Pb5(VO4)3Cl (apatite) by measurement -> unit cell a = 10.33 Å, c = 7.34 Å
FeSbTe (arsenopyrite type, 298 K) by measurement -> unit cell c = 6.578 Å
Cs3Mo2Cl9 (hexagonal, K3W2Cl9-related) by measurement -> unit cell a = 7.35 Å, c = 17.53 Å
CoCl2 (R32) by measurement -> unit cell a = 3.545 Å, c = 17.44 Å
Hg2Cu2F6O (distorted pyrochlore) by measurement -> unit cell a = 10.358 Å, c = 10.44 Å
Pb(Zn0.0667Nb0.1333Zr0.4Ti0.4)O3 (ceramic, tetragonal perovskite, doped with 0.1 wt% CoCO3) by measurement -> unit cell a = 3.996 Å, c = 4.033 Å
ZnIn2S4 (spinel, prepared at 40 kbar and 670 K, quenched) by measurement -> unit cell a = 10.59 Å
NdNiGa2 (NdNiGa2 type) by measurement -> unit cell a = 4.192 Å, b = 17.564 Å, c = 4.133 Å
CdHg(SCN)4 (tetragonal) by measurement -> unit cell a = 11.482 Å
Mn5Si3 (hP16) by measurement -> unit cell a = 6.91 Å
Sr2Ca3Cu4O10 (I4/mmm) by measurement -> unit cell a = 3.86 Å, c = 34 Å
Mn11Si19 by measurement -> unit cell c = 48.2 Å
H (Fm-3m, α, fcc, low-temperature solid) by measurement -> unit cell a = 5.338 Å
Sr(Mg0.5Os0.5)O3 (perovskite type, tetragonal) by measurement -> unit cell a = 7.86 Å, c = 7.92 Å
Cu2MnSnS4 (tetragonal) by measurement -> unit cell a = 5.52 Å
Ca0.2Sr0.8AlSiN3 (orthorhombic) by measurement -> unit cell c = 5.149 Å